Experimental results

Task: give the experimental result for IrB1.1 (I41/amd, α-ThSi2 type, approximate composition).
Answer: unit cell a = 2.81 Å, c = 10.26 Å

Task: give the experimental result for Pr4B3O10F (triclinic cell, small OH substitution on F site).
Answer: unit cell a = 6.628 Å, b = 8.825 Å, c = 8.941 Å

Q: What unit cell has been measured for DyCl3(H2O)6 (298 K)?
A: c = 7.868 Å.

Q: What unit cell has been measured for BaMg(CO3)2 (R32, norsethite, natural)?
A: a = 5 Å.

Q: What unit cell has been measured for SrAgF4 (I4/mcm, KBrF4 type)?
A: a = 5.74 Å, c = 11.12 Å.

Q: What unit cell has been measured for Cr2SnS4 (hexagonal)?
A: a = 21.325 Å, c = 3.469 Å.

Task: give the experimental result for CuGaSe2 (I-42d, chalcopyrite).
Answer: unit cell a = 5.59 Å, c = 10.974 Å

Q: What unit cell has been measured for AgLa5S8 (I-43d, Th3P4 type)?
A: a = 8.699 Å.

Task: give the experimental result for Ce2Ti3O8.4 (perovskite type).
Answer: unit cell a = 3.89 Å

Task: give the experimental result for Ca10(SiO4)(PO4)4(SO4)F2 (hexagonal).
Answer: unit cell a = 9.45 Å, c = 6.96 Å

Q: What unit cell has been measured for MoCl5 (NbCl5 type)?
A: a = 17.31 Å, b = 17.81 Å, c = 6.097 Å.

Task: give the experimental result for CaCO3 (aragonite, Pmcn setting).
Answer: unit cell b = 7.964 Å

Task: give the experimental result for EuTiO3 (cubic perovskite).
Answer: unit cell a = 3.89 Å

Q: What unit cell has been measured for Mn2CuO4 (Fd-3m, cubic spinel, 298 K)?
A: a = 8.31 Å.

Task: give the experimental result for NH4FeBP2O8(OH) (monoclinic).
Answer: unit cell c = 9.68 Å

Q: What unit cell has been measured for Nb0.9Hf0.1 (cubic, arc-melted)?
A: a = 3.32 Å.

Task: give the experimental result for LaSrCo0.5Fe0.5O3.942 (I4/mmm, powder, Ruddlesden-Popper n=1, pO2 = 0.1 atm, 967 K).
Answer: unit cell a = 3.868 Å, c = 12.84 Å

Q: What unit cell has been measured for YNd2Fe5O12 (Ia-3d, garnet)?
A: a = 12.53 Å.

Task: give the experimental result for La0.25Y1.75O3 (powder, cubic yttria, as-prepared nanocrystalline powder, from (222) peak).
Answer: unit cell a = 10.658 Å

Task: give the experimental result for SrCr2Fe10O19 (P63/mmc, magnetoplumbite, along c, 298 K).
Answer: unit cell c = 22.94 Å

Q: What unit cell has been measured for DySF (P4/nmm, PbFCl type)?
A: a = 3.77 Å.

Task: give the experimental result for PrMg3 (cubic).
Answer: unit cell a = 7.388 Å

Task: give the experimental result for In2Ge2Te6 (R-3).
Answer: unit cell a = 7.086 Å, c = 21.206 Å

Q: What unit cell has been measured for RbScO2 (P63/mmc, β)?
A: a = 3.25 Å, c = 12.79 Å.

Task: give the experimental result for CuAl6(PO4)4(OH)8(H2O)4 (turquois).
Answer: unit cell a = 7.424 Å, b = 7.629 Å, c = 9.91 Å

Task: give the experimental result for MoB4 (hexagonal).
Answer: unit cell a = 5.214 Å, c = 6.358 Å

Task: give the experimental result for (ZrO2)0.9(Y2O3)0.1 (cubic fluorite).
Answer: unit cell a = 5.141 Å

Q: What unit cell has been measured for Pu (α, 299 K)?
A: c = 10.967 Å.

Q: What unit cell has been measured for Fe2MnO4 (spinel)?
A: a = 8.474 Å.

Q: What unit cell has been measured for Cs2RbWO3F3 (Fm-3m, cubic Fm-3m)?
A: a = 9.305 Å.

Q: What unit cell has been measured for CsLa(SO4)2(H2O)4?
A: a = 6.755 Å, b = 19.095 Å, c = 8.897 Å.

Q: What unit cell has been measured for CuGaTe2 (I-42d, chalcopyrite, 298 K)?
A: a = 6.012 Å.